Values from experiment

- Ba0.85Ca0.15Zr0.1Ti0.9O3 (ceramic): ferroelectric Curie temperature (experimental) 90 °C
- K0.46305Na0.46305Li0.0539Ag0.02Nb0.98Sb0.02O3 (ceramic, perovskite): ferroelectric Curie temperature (experimental) 430 °C
- K0.5Bi0.5TiO3 (ceramic, tetragonal perovskite, relaxor, permittivity maximum at 10 kHz, undoped): ferroelectric Curie temperature (experimental) 368 °C
- Bi0.1Y0.9MnO3 (hexagonal): ferroelectric Curie temperature (experimental) 550 °C
- Ba0.65Sr0.35TiO3 (on cooling): ferroelectric Curie temperature (experimental) 18 °C
- Pb0.9Sr0.1Zr0.53Ti0.47O3 (ceramic): ferroelectric Curie temperature (experimental) 328 °C
- BaTiO3 (perovskite, approximate): ferroelectric Curie temperature (experimental) 120 °C
- Bi2TaO5F: ferroelectric Curie temperature (experimental) 10 °C
- K0.5Bi0.5TiO3 (approximate, broad permittivity peak): ferroelectric Curie temperature (experimental) 380 °C
- BaBi4Ti4O15: ferroelectric Curie temperature (experimental) 420 °C
- Pb(Zr0.65Ti0.35)O3 (ceramic): ferroelectric Curie temperature (experimental) 341.5 °C
- (Pb(Zn0.3333Nb0.6667)O3)0.945(PbTiO3)0.055 (tetragonal to cubic): ferroelectric Curie temperature (experimental) 165 °C